Measured properties

| composition | density [g/cm³], measured |
|---|---|
| Ag (solid at melting point, 1235 K) | 9.82 |
| Ce2(SO4)3(H2O)9 (P63/m) | 2.88 |
| NiAs (P63/mmc, NiAs type, X-ray density) | 7.77 |
| Ag10Si3S11 (triclinic, experimental) | 5.16 |
| Al6Si2O13 (ceramic, mullite, listed as bulk density) | 3.15 |
| Na3AlF6 (P21/c, cryolite, calculated from X-ray cell) | 2.963 |
| Cr2GaC (211 MAX phase, theoretical density from lattice parameters) | 6.81 |
| Al2O3 (sapphire, before irradiation, 298 K) | 3.983 |
| MgO (ceramic, typical specific gravity) | 3.6 |
| SrZrO3 (cubic perovskite) | 5.48 |
| NiS (rhombohedral) | 5.5 |
| Pb2OCl2(H2O) | 6.05 |
| FeAs (orthorhombic crystals, 298 K) | 7.85 |
| PbWO4 (I41/a, scheelite) | 8.28 |
| Sr5Bi3 (P63/mcm, Mn5Si3 type) | 5.77 |
| KAl3Si3O10(OH)2 (muscovite, pigment, from specific gravity) | 2.89 |
| LiNi6Si6 (P6/mmm) | 5.5 |
| GeO2 (quartz type (hexagonal), 298 K) | 4.228 |
| Ni (given as specific gravity) | 8.85 |
| Si (dislocation-free) | 2.3289 |
| RbHSO4 (rhombic, 289 K) | 2.892 |
| HgS (β) | 7.65 |
| MgCaSiO4 (Pnma, monticellite, calculated from unit cell) | 3.054 |
| LiF (given as specific gravity, 298 K) | 2.639 |
| Al6Si2O13 (Pbam, mullite) | 3.156 |
| Pt0.95Au0.05 | 21.33 |
| Cu (initial density of shock samples) | 8.93 |
| CoI2 (P-3m1, C6) | 5.584 |
| Pt (Fm-3m, fcc, 1200 K) | 20.87 |
| EuO (Fm-3m, rock salt) | 8.2 |
| HoB6 (X-ray density, nominal MB6) | 5.554 |
| BaSi2O4(OH)2(H2O)2 (krauskopfite) | 3.14 |